Experimental results

[experimental] SbAs (allemontite): density = 6.15 g/cm³